Experimental results

Experiments find that SiC (P63mc, film, (0001) face, 4H, n-type, silicide formed from Ni at 700 C, with Ni2Si) has a Schottky barrier for electrons of 1.6 eV.
Experiment gives Si (n-type Si, with Ti) a Schottky barrier for electrons of 0.5 eV.
Experiments find that Al0.15Ga0.85N (film, 1e+17 carriers per cm³, n-type, MOVPE epilayer, with Ni) has a Schottky barrier for electrons of 1.25 eV.
Experiments find that GaAs (n-type, annealed, PtAs2 formed at interface, with Pt, 298 K) has a Schottky barrier for electrons of 0.87 eV.
Experiments find that Al0.15Ga0.85N (corrected for ideality factor, with Ni) has a Schottky barrier for electrons of 1.25 eV.
Experiment gives GaAs (film, 1e+16 carriers per cm³, MOCVD-grown GaAs, metal deposited in UHV, with Sc) a Schottky barrier for electrons of 0.71 eV.
Experiments find that Al0.15Ga0.85N (film, 1e+17 carriers per cm³, n-type, MOVPE epilayer, with Ti) has a Schottky barrier for electrons of 1.1 eV.
Experiment gives GaAs (n-type, with Fe) a Schottky barrier for electrons of 0.72 eV.
Experiments find that SiC (P63mc, (0001) face, 4H, n-type, annealed at 500 C, ideality 1.03, with Ti) has a Schottky barrier for electrons of 0.99 eV.
Experiments find that AgGaSe2 (effective, ideality factor 1.13, with Al) has a Schottky barrier for electrons of 0.62 eV.
Experiments find that CdP2 (2e+16 carriers per cm³, n-type, metal deposited in vacuum, cleaved surface, with Sb) has a Schottky barrier for electrons of 0.94 eV.
Experiments find that GaAs (n-type, NH4OH:H2O cleaned, as-deposited contact, with Ag) has a Schottky barrier for electrons of 0.89 eV.